composition & method & Vickers hardness [GPa] \\
\hline
ReB2 (hexagonal, approximate value) & experiment & 22 \\
SiC (ceramic, α, solid-state sintered, load over projected area) & experiment & 29 \\